Laboratory data

When TaCl5 (298 K) is measured, the heat capacity is 147.9 J/(mol K). Researchers measured NaVO3 (296.36 K) and found that its heat capacity is 97.35 J/(mol K). When Ir (Fm-3m, fcc, 293 K) is measured, the heat capacity is 24.6 J/(mol K). Researchers measured Pt (polycrystal, 99.8% purity) and found that its heat capacity is 25.3 J/(mol K). Researchers measured P (Regnault 1840s value) and found that its heat capacity is 24.45 J/(mol K). When Mn (cubic, 298 K) is measured, the heat capacity is 26.2 J/(mol K). Researchers measured Te (mean over 0 to 100 C, 273 to 373 K) and found that its heat capacity is 25.5 J/(mol K). Researchers measured Mg3Si4O10(OH)2 (talc, mean over 32-212 F, 273 to 373 K) and found that its heat capacity is 332 J/(mol K).